[measured] Ar (solid, low-temperature limit, from T^3 specific heat, calorimetric): Debye temperature = 92 K
[measured] NaCl (fit at T near theta/2, calorimetric): Debye temperature = 280 K
[measured] B (beta-rhombohedral): Debye temperature = 1220 K
[measured] ThNi2.5Al2.5 (polycrystal, calorimetric): Debye temperature = 396 K
[measured] Al (fitted to specific heat curve, calorimetric): Debye temperature = 396 K
[measured] Rh (from measurements near half the Debye temperature): Debye temperature = 350 K
[measured] Hg (solid, average over temperature range, calorimetric): Debye temperature = 90 K
[measured] CaF2 (low-temperature limit, calorimetric): Debye temperature = 508 K
[measured] NbNi2Al (Heusler): Debye temperature = 280 K
[measured] Ag2Te (α, monoclinic, 80 K): Debye temperature = 150 K
[measured] Pt (Debye fit near T = 0.3 theta, calorimetric): Debye temperature = 225 K
[measured] ScN: Debye temperature = 721 K
[measured] C (Fd-3m, diamond, from heat capacity at T near half theta, calorimetric): Debye temperature = 2050 K
[measured] Ir (resistivity): Debye temperature = 316 K
[measured] Mo (Im-3m, bcc, approximate): Debye temperature = 464 K
[measured] PbSe (Fm-3m, cubic, 200 K): Debye temperature = 138 K
[measured] Cd (hexagonal, mean characteristic temperature): Debye temperature = 158 K
[measured] Rb (low temperature): Debye temperature = 56 K
[measured] Al (Fm-3m, fcc): Debye temperature = 402 K
[measured] LiF (Fm-3m, NaCl structure, from elastic constants, elastic): Debye temperature = 697 K
[measured] Al (elastic): Debye temperature = 403 K
[measured] W (elastic): Debye temperature = 373 K
[measured] Mo (calorimetric, 1 to 10 K): Debye temperature = 425 K
[measured] Ba8Ga16Si30 (powder, type-I clathrate, diffraction): Debye temperature = 416 K
[measured] Co2SiO4 (derived from measured elastic moduli at T, elastic, 400 K): Debye temperature = 548 K
[measured] Ag (polycrystal, from polycrystalline elastic constants, isotropic averaging, elastic): Debye temperature = 212 K
[measured] Ca (from data between half the Debye temperature and the Debye temperature, calorimetric): Debye temperature = 225 K
[measured] MgFeSiO4 (γ (spinel), mean from high-temperature heat capacity, 350-700 K, calorimetric, 350 to 700 K): Debye temperature = 864 K
[measured] Ar (solid, effective value at T near half the Debye temperature, calorimetric): Debye temperature = 90 K
[measured] Be (calorimetric): Debye temperature = 980 K
[measured] Y (from about half the Debye temperature up to it, calorimetric): Debye temperature = 213 K
[measured] Ti0.7287Nb0.2656Mn0.0057 (Im-3m, bcc, beta-annealed and quenched, calorimetric): Debye temperature = 232 K